NbPbS₃ is a metal ($E_g$ = 0 eV). Nb0.1Ti0.9 is a metallic conductor, and has no energy gap.